Researchers measured SiO2 (high cristobalite) and found that its melting point is 2000 K.

Researchers measured Mg2Al4Si5O18 and found that its melting point is 1740 K.

Researchers measured In2Se3 and found that its melting point is 1170 K.

When Ag2SO4 (hexagonal) is measured, the melting point is 933 K.

When Y is measured, the melting point is 1780 K.

When KH2PO4 is measured, the melting point is 526 K.

When Mg (99.8+% pure) is measured, the melting point is 923 K.

When BCl3 is measured, the melting point is 166 K.

Researchers measured RbMgF3 (BaTiO3 type) and found that its melting point is 1140 K.

When Po is measured, the melting point is 520 K.

When Kr (solid) is measured, the melting point is 116 K.

Researchers measured CaAl2 (cubic) and found that its melting point is 1350 K.

When HfV2 (cubic) is measured, the melting point is 1820 K.

When Rb (bcc) is measured, the melting point is 313 K.

When CdSnP2 (I-42d, chalcopyrite) is measured, the melting point is 840 K.

When InAs (cubic) is measured, the melting point is 1220 K.